- ThSi2 (I41/amd, ThSi2 type): Vickers or Knoop hardness (measured) 10.98 GPa
- TiN (Fm-3m, rock salt): Vickers or Knoop hardness (measured) 18.63 GPa
- NbC (Fm-3m, rock salt): Vickers or Knoop hardness (measured) 24.22 GPa